Elemental silicon (Si) is characterized by a band gap of 1.12 eV. How wide is the band gap in zinc silicon phosphide? It's 2.1 eV.